Values from experiment

Researchers measured Ti55Nb30Si15 (amorphous) and found that its resistivity is 160 μΩ cm.